Values from experiment

[lab-measured] Zn0.5AlSi2O6 (high-quartz type): unit cell = a = 5.22 Å, c = 5.46 Å
[lab-measured] ZnIn2S4 (P3m1, polytype I, 300 K): unit cell = a = 3.85 Å, c = 12.34 Å
[lab-measured] Zr6Co16Ge7 (Fm-3m, Mg6Cu16Si7 type): unit cell = a = 11.625 Å
[lab-measured] Gd3Ga5O12 (substrate): unit cell = a = 12.383 Å
[lab-measured] Na2CaMg(PO4)2 (brianite): unit cell = a = 9.12 Å, b = 5.198 Å, c = 13.37 Å
[lab-measured] TmN (Fm-3m, NaCl type): unit cell = a = 4.81 Å
[lab-measured] Fe5Zn21 (Γ1, face-centred cubic): unit cell = a = 17.96 Å
[lab-measured] TiHg (P4/mmm, L1_0): unit cell = a = 4.26 Å, c = 4.04 Å
[lab-measured] Ni5.46GeSe2 (tetragonal, 140 K): unit cell = a = 3.599 Å, c = 18.279 Å
[lab-measured] Zn2(NH4)2P6O18(H2O)8: unit cell = a = 8.717 Å, b = 10.297 Å, c = 7.409 Å
[lab-measured] (La0.18Sm0.20Dy0.18Er0.18Y0.26)2O3 (P-3m1, polycrystal, A-type trigonal, 2248 K): unit cell = a = 3.864 Å, c = 6.171 Å
[lab-measured] BaZnFe6O11 (Y-type hexaferrite): unit cell = a = 5.876 Å, c = 43.558 Å
[lab-measured] Cd (film, hexagonal, 1936 data, probably old angstrom (kX) scale, 291 K): unit cell = a = 2.972 Å
[lab-measured] SrFe0.5Ti0.5O3 (Fm-3m, powder, cubic perovskite, doubled cell, annealed in nitrogen, 298 K): unit cell = a = 7.821 Å
[lab-measured] CuS2 (Pa-3, pyrite): unit cell = a = 5.79 Å
[lab-measured] In0.535Ga0.465As: unit cell = a = 5.87 Å